Laboratory data

| formula | shear modulus [GPa], lab-measured |
|---|---|
| Ni (polycrystal, hard nickel, 298 K) | 84 |
| ZrO2 (P21/c, baddeleyite) | 97 |
| Zn (0 K) | 44.8 |
| Ag (single crystal) | 28 |
| Fe60Ni20B20 (amorphous, 298 K) | 61 |
| La2CuO4 (ceramic, corrected to zero porosity) | 62.92 |
| Zn (hcp) | 43 |
| K2CuF4 (tetragonal, Hill average of measured single-crystal constants, 298 K) | 20.28 |
| Ce | 13.5 |
| SiO2 (β-SiO2 (hexagonal), isotropic average, 873 K) | 41.4 |
| Ag (polycrystal, 298 K) | 28.83 |
| AgI (P63mc, wurtzite, Hill average of measured single-crystal constants, 298 K) | 4.39 |
| Mg (hcp) | 17 |
| PbMoO4 (wulfenite, isotropic average, 298 K) | 25 |
| Fe0.95O (298 K) | 46.8 |
| H2O (hexagonal ice, isotropic average, 270 K) | 3.4 |
| CaSO4 (anhydrite, isotropic polycrystal average) | 33.6 |
| Fe (α, along [100]) | 115.76 |
| HfC0.967 (polycrystal, hot-pressed, adjusted to zero porosity, 298 K) | 193 |
| Pd (873 K) | 41.78 |
| SiO2 (α-quartz, isotropic average from single-crystal data, 298 K) | 44.3 |
| Cr2AlC (sample of density 5.1 g/cm3) | 116 |
| Cu (torsion modulus, rod axis along given direction, along [111]) | 30.4 |
| Al2SiO5 (Pnma, sillimanite, Hill average from single-crystal elastic constants, 298 K) | 92.86 |
| Hf0.9Y0.2O2.1 (Fm-3m, fluorite, Hill average of measured single-crystal constants, 298 K) | 90.5 |
| FeS2 (Pa-3, pyrite, isotropic average, 298 K) | 125.7 |
| Co58Ta7B35 (amorphous) | 91.5 |
| Pt (cubic, 298 K) | 63.12 |
| Ca3Fe2Si3O12 (andradite, garnet, 96 mol% andradite, 298 K) | 90 |
| Pb (approximate, depends on sample preparation) | 5.4 |
| CaMg(CO3)2 (R-3, dolomite) | 48.7 |